Measurements on Mg3Al2Si3O12 (Ia-3d, pyrope, isotropic average from elastic moduli, 298 K) yield a transverse speed of sound of 5.02 km/s.
Measurements on Sn (isotropic solid, 293 K) yield a transverse speed of sound of 1.67 km/s.
Measurements on (Mg0.92Fe0.072)2SiO4 (olivine, Hill average of single-crystal constants, 298 K) yield a transverse speed of sound of 4.887 km/s.
Measurements on Fe2O3 (298 K) yield a transverse speed of sound of 4.16 km/s.
Measurements on U (293 K) yield a transverse speed of sound of 1.98 km/s.
Measurements on MgO (particle motion along [001], along [110], 296 K) yield a transverse speed of sound of 6.5962 km/s.
Measurements on Be (hexagonal, polarised along [001], along [100], 293 K) yield a transverse speed of sound of 9.1 km/s.
By experiment, one obtains for SiC (ceramic, pressureless sintered Enhanced Hexoloy, residual porosity, density 3.156 g/cm3) a transverse speed of sound of 7.64 km/s.
By experiment, one obtains for CaMgSi2O6 (diopside, mean value for mineral) a transverse speed of sound of 4.39 km/s.
By experiment, one obtains for CaMgSi2O6 (diopside, displacement along [010], along [100]) a transverse speed of sound of 4.6 km/s.
By experiment, one obtains for Pb5(SiO4)(VO4)2 (hexagonal, Hill average of single-crystal stiffnesses, 298 K) a transverse speed of sound of 1.826 km/s.
By experiment, one obtains for Be a transverse speed of sound of 8.71 km/s.
By experiment, one obtains for KCoF3 (Pm-3m, perovskite, Hill average of measured single-crystal constants, 298 K) a transverse speed of sound of 3.105 km/s.
By experiment, one obtains for CaO (Fm-3m, rock salt, Hill average of single-crystal constants, 298 K) a transverse speed of sound of 4.928 km/s.
By experiment, one obtains for FeS2 (pyrite) a transverse speed of sound of 5.166 km/s.
By experiment, one obtains for Si a transverse speed of sound of 5.33 km/s.
Measurements on MgCO3 (R-3c, calcite type, Hill average from measured single-crystal stiffnesses, 298 K) yield a transverse speed of sound of 4.751 km/s.
Measurements on LiNbO3 (along a) yield a transverse speed of sound of 4.79 km/s.
Measurements on Al (273 K) yield a transverse speed of sound of 3.1 km/s.
By experiment, one obtains for (Mg0.91Fe0.085)2SiO4 (olivine, Hill average of single-crystal constants, 298 K) a transverse speed of sound of 4.932 km/s.
By experiment, one obtains for Sm0.7Yb0.3FeO3 (10 MHz shear wave, propagation along c, along c, 298 K) a transverse speed of sound of 3.24 km/s.
By experiment, one obtains for RbCl (298 K) a transverse speed of sound of 1.65 km/s.
Measurements on KF (Fm-3m, rock salt, Hill average of single-crystal constants, 298 K) yield a transverse speed of sound of 2.609 km/s.
By experiment, one obtains for ZnS (cubic, polarised along [1-10], along [110], 300 K) a transverse speed of sound of 2.09 km/s.
Measurements on FeAl2O4 (Fd-3m, polycrystal, spinel, Hill average from single-crystal data) yield a transverse speed of sound of 4.42 km/s.
By experiment, one obtains for KCoF3 (Pm-3m, cubic perovskite, isotropic Hill average of measured single-crystal elastic constants, 298 K) a transverse speed of sound of 3.105 km/s.
Measurements on Mn3Al2Si3O12 (garnet, Hill average of single-crystal constants, 298 K) yield a transverse speed of sound of 4.723 km/s.
By experiment, one obtains for Cu (commercial purity, copper 110) a transverse speed of sound of 2.26 km/s.
Measurements on CaF2 (Fm-3m, polycrystal, fluorite) yield a transverse speed of sound of 3.66 km/s.
By experiment, one obtains for Mg a transverse speed of sound of 3.06 km/s.
By experiment, one obtains for PbMoO4 (tetragonal, polarised along [010], along [100], 293 K) a transverse speed of sound of 2.2 km/s.
Measurements on CaF2 (polarised along [1-10], along [110], 293 K) yield a transverse speed of sound of 4.24 km/s.